Reported measurements

HBO2 (ceramic, HBO2-II, microwave frequency, 94.7% dense, cold sintered at 120 °C) | lab-measured | static permittivity 4.21
C (Fd-3m, diamond, high-pressure synthetic, at 1 MHz) | lab-measured | static permittivity 5.7
Ba4(Sm0.85Pr0.15)9.3333Ti18O54 (ceramic, tungsten bronze, microwave frequency, sintered at 1375 C) | lab-measured | static permittivity 80.5
Ba3CaTa2O9 (ceramic, perovskite, microwave, 7 GHz) | lab-measured | static permittivity 30
Pb(Sc0.29Nb0.29Ti0.42)O3 (perovskite, 33 component, constant stress, morphotropic phase boundary composition) | lab-measured | static permittivity 2500
C (diamond, 500 to 3000 Hz, 293 K) | lab-measured | static permittivity 5.68
LaAlO3 (at 10 GHz, 300 K) | lab-measured | static permittivity 24.2
BaB2O4 (β, constant stress, along c) | lab-measured | static permittivity 8.1